Reported measurements

## YFe11Ti (I4/mmm, ThMn12 type, K1, 298 K)
Experimental results
magnetic anisotropy constant: 0.89 MJ/m³

## Ni (cubic, 298 K)
Experimental results
magnetic anisotropy constant: -0.006 MJ/m³

## Ti0.051Fe2.913O4 (K1, 300 K)
Experimental results
magnetic anisotropy constant: -0.0101 MJ/m³

## Co0.04Fe2.96O4 (130 K)
Experimental results
magnetic anisotropy constant: 0.256 MJ/m³

## Fe (bcc, 77 K)
Experimental results
magnetic anisotropy constant: 0.056 MJ/m³

## Co (P63/mmc, hcp, uniaxial K1, 298 K)
Experimental results
magnetic anisotropy constant: 0.41 MJ/m³

## GdCo4B (K1, 78 K)
Experimental results
magnetic anisotropy constant: 0.33 MJ/m³

## Gd0.31(Fe0.77Co0.23)0.69 (amorphous, film, uniaxial Ku, positive for perpendicular easy axis, evaporated film, 298 K)
Experimental results
magnetic anisotropy constant: 0.008 MJ/m³